Values from experiment

[measured] Ba14Si4Sb8Te32(Te3) (monoclinic): unit cell = a = 24.22 Å, b = 13.39 Å, c = 13.61 Å
[measured] Ba2SnSi2O7S (tetragonal): unit cell = c = 5.47 Å
[measured] Nd2Te3 (Sb2S3 type): unit cell = a = 12.16 Å, b = 4.37 Å, c = 11.93 Å
[measured] BaTiO3 (cubic, above 120 C transition): unit cell = a = 4.01 Å
[measured] AgBiS2 (LiFeO2 type): unit cell = a = 5.65 Å
[measured] EuMn2O5: unit cell = a = 7.4 Å, b = 8.57 Å, c = 5.69 Å
[measured] Al2CO (wurtzite type): unit cell = a = 3.17 Å, c = 5.06 Å
[measured] V2O5 (orthorhombic): unit cell = a = 11.51 Å, b = 3.56 Å, c = 4.37 Å
[measured] Al57Si5Cu27Fe11 (α1, 1/1 cubic approximant): unit cell = a = 12.35 Å
[measured] Fe0.55Mn0.40Al0.05 (Fm-3m, powder, fcc, disordered alloy, nearly constant across series): unit cell = a = 3.63 Å
[measured] CdFe2O4 (spinel, 293 K): unit cell = a = 8.73 Å
[measured] VB (CrB type): unit cell = c = 3 Å
[measured] TbAuSn (P63/mmc, powder, CaIn2 type): unit cell = a = 4.64 Å, c = 7.39 Å
[measured] La2AlO3N (powder, tetragonal): unit cell = a = 3.79 Å, c = 12.83 Å
[measured] Ba2Sm8(SiO4)6O2 (P63/m, apatite): unit cell = a = 9.62 Å, c = 7.06 Å
[measured] Mn0.78Fe2.22O4 (Fd-3m, spinel, 1523 K): unit cell = a = 8.6 Å